| composition | Curie temperature [K], experimental |
|---|---|
| Fe7S8 (pyrrhotite) | 593 |
| Fe88B12 (crystalline, single phase) | 878 |
| HoN | 13.3 |
| Tb (antiferromagnetic to ferromagnetic transition) | 221 |
| Cu0.8Zn0.2Fe2O4 (oxygen-treated) | 634 |
| CePd0.1Ni0.9 (magnetic transition, inhomogeneous Ce environments) | 6.3 |
| Cu2MnAl (L21) | 603 |
| Fe78Si9B13 (amorphous, melt-spun ribbon, heated at 1 K/min) | 708 |
| Co2MnGa | 694 |
| Ni3B7O13Br (boracite, weak ferromagnet) | 40 |
| La0.67Sr0.33MnO3 (16O sample, oxygen-excess O3+y (cation vacancies)) | 367 |
| Li0.5Fe1.7Al0.8O4 (approximate) | 650 |
| MnBi (film, quenched phase) | 453 |
| Nd2PdGe3 (AlB2-derived hexagonal) | 6 |
| Dy (first-order ferromagnetic to helical antiferromagnetic transition, zero field) | 85 |
| La0.67Sr0.22Ba0.11MnO3 | 360 |